Laboratory data

As measured, Sm3Co2Ge4 (powder, Co2Ge4Tb3 type, B2/m setting, c unique, gamma 107.70 deg) is found to have a unit cell of a = 10.846 Å, b = 8.139 Å, c = 4.185 Å.
As measured, La0.7Sr1.3LiH1.7O2 (I4/mmm, powder, K2NiF4 type, nominal composition, anion-deficient) is found to have a unit cell of a = 3.657 Å, c = 13.307 Å.
Mg(NH3)6(BF4)2 (Fm-3m, K2PtCl6 type) was studied experimentally, and its unit cell equals a = 11.34 Å.
As measured, NaTl2Co(NO2)6 (J2_1 or related type, cubic) is found to have a unit cell of a = 10.27 Å.
As measured, RhThSb (F-43m, MgAgAs type) is found to have a unit cell of a = 6.663 Å.
Ti3AlC2 (P63/mmc) was studied experimentally, and its unit cell equals a = 3.07 Å, c = 18.58 Å.
TaN (P6/mmm, CoSn type, stabilized with oxygen) was studied experimentally, and its unit cell equals a = 5.183 Å, c = 2.907 Å.
As measured, CdTe (hexagonal) is found to have a unit cell of a = 4.57 Å, c = 7.47 Å.
As measured, Mg(BH4)2 (P42nm, δ) is found to have a unit cell of a = 5.436 Å, c = 6.147 Å.
CoAl2O4 (Fd-3m, spinel) was studied experimentally, and its unit cell equals a = 8.106 Å.
Ce1.117Fe4B4 (rare-earth sublattice subcell of composite structure, 298 K) was studied experimentally, and its unit cell equals c = 3.49 Å.
(NH4)3CrF6 was studied experimentally, and its unit cell equals a = 9.03 Å.
As measured, Co2NbSn (Fm-3m, L2_1) is found to have a unit cell of a = 6.153 Å.
K2H(IO3)2Cl was studied experimentally, and its unit cell equals a = 8.611 Å, b = 15.1 Å, c = 6.594 Å.
LiFe0.985Al0.01PO4 (powder, olivine, nominal composition) was studied experimentally, and its unit cell equals a = 10.323 Å, b = 6.002 Å, c = 4.692 Å.
Co (P63/mmc, α, hcp (A3), 298 K) was studied experimentally, and its unit cell equals a = 2.502 Å, c = 4.061 Å.